Measured properties

SnO2 (P42/mnm, cassiterite) | lab-measured | unit cell a = 4.73 Å, c = 3.18 Å
Se2S6 (gamma-sulfur type, monoclinic, approximate composition, prepared from S:Se = 7:1) | lab-measured | unit cell a = 8.536 Å, b = 13.241 Å, c = 9.343 Å